Values from experiment

| compound | Curie temperature [K], experimental |
|---|---|
| La0.9K0.1SrMn2O5 (Pnma, ceramic, brownmillerite, orthorhombic Pnma, oxygen content 5+delta) | 357 |
| Gd6Fe23 (amorphous, film) | 420 |
| Ni0.67Fe0.33 (disordered fcc, atomically disordered, approximate peak of composition curve) | 885 |
| LaFe11.4Si1.6 | 208 |
| GdIr2 (Fd-3m, cubic Laves) | 90 |
| Ho0.1Tb0.9 (helix to planar ferromagnet) | 196 |
| Tb(BrO3)3(H2O)9 | 0.125 |
| Fe3GeTe2 (film, exfoliated bilayer) | 180 |
| Dy (ferromagnet to helical antiferromagnet) | 87 |
| Ba2ScO3CoAs (P4/nmm, polycrystal, Sr2GaO3CuS type) | 32 |
| DyOs4P12 (Im-3, filled skutterudite) | 2 |
| Lu2Ni17 | 601 |
| ErRh4B4 (P42/nmc, approximate, from re-entrance to normal state) | 0.9 |
| Rb0.53Co(Fe(CN)6)0.8(H2O)3.4 (powder, face-centered cubic Prussian blue type, photoinduced metastable state after 500-750 nm irradiation at 5 K; no ordering before irradiation) | 22 |
| GdAl2 (Fd-3m, cubic Laves (MgCu2 type)) | 167 |
| PtMnSb (F-43m, C1b) | 572 |